Measured properties

HgBa2CuO4.18 by measurement -> superconducting temperature 97 K